Values from experiment

composition, source, heat of adsorption [kJ/mol]
"Mo (dissociative, for H2)", measured, 113
"Ni ((111) face, desorption energy from fit to surface lifetime, for CO, 300 K)", measured, 125